[lab-measured] Pt (purity at least 99.9%, 2000 K): thermal conductivity = 0.913 W/(cm K)